Values from experiment

Q: What transition pressure has been measured for Fe (Im-3m, α, to ε, onset on increasing pressure, 723 K)?
A: 8.2 GPa.

Task: give the experimental result for Pr (hR24-Pr type, to oI16-Pr type, 298 K).
Answer: transition pressure 14 GPa

Task: give the experimental result for GaSb (F-43m, zincblende, to beta-Sn structure, on loading).
Answer: transition pressure 6.2 GPa

Q: What transition pressure has been measured for Fe (P63/mmc, ε, to α, onset on decreasing pressure, 543 K)?
A: 8.3 GPa.

Q: What transition pressure has been measured for Si (I41/amd, beta-Sn (Si II), to simple hexagonal (Si V), on compression, 298 K)?
A: 13 GPa.

Task: give the experimental result for Si (primitive hexagonal, to Si-VI, approximate).
Answer: transition pressure 35 GPa

Q: What transition pressure has been measured for TmSb (Fm-3m, NaCl type, to CsCl type, 298 K)?
A: 22 GPa.

Q: What transition pressure has been measured for FeSiO3 (clinopyroxene, disproportionation to Fe2SiO4 spinel plus stishovite, 1300 K)?
A: 10 GPa.

Task: give the experimental result for Rb (oC52, to tI19.3 incommensurate host-guest structure, approximate, 298 K).
Answer: transition pressure 17 GPa

Task: give the experimental result for Mg2SiO4 (β (modified spinel), to γ (spinel), 1073 K).
Answer: transition pressure 16 GPa

Q: What transition pressure has been measured for K2Zn(SO4)2 (475 K)?
A: 0.39 GPa.

Task: give the experimental result for KCN (III, to IV, 323 K).
Answer: transition pressure 2.3 GPa

Task: give the experimental result for YH3 (intermediate high-pressure phase, to fcc, 298 K).
Answer: transition pressure 24 GPa

Q: What transition pressure has been measured for BaAl2Si2 (Pnma, α (α-BaCu2S2 type), to β form (α-ThCr2Si2 type), irreversible)?
A: 20 GPa.

Q: What transition pressure has been measured for CoSb3 (Im-3, skutterudite, onset of irreversible isosymmetric self-insertion of pnicogen into voids)?
A: 28 GPa.

Task: give the experimental result for Ge (Fd-3m, diamond (cF8-C), to tI4-Sn type; lower stability limit of new phase, 298 K).
Answer: transition pressure 9 GPa